Experiment gives FeO (Fm-3m, rocksalt, nonstoichiometric Fe1-xO) a zone-centre LO phonon of 15.8 THz.
Experiments find that HgTe has a zone-centre LO phonon of 4.17 THz.
Experiment gives FeO (Fm-3m, rocksalt, nonstoichiometric Fe1-xO) a zone-centre LO phonon of 16 THz.